Experimental results

According to lab measurements, Mg2SiO4 (polycrystal, β, adiabatic, linear fit to 12.5 GPa, 298 K) has a pressure derivative of the bulk modulus of 4.2.
In the laboratory, FeOOH (Pnma, goethite, linear f-F plot fit, K0 = 125.6 GPa, 298 K) shows a pressure derivative of the bulk modulus of 4.07.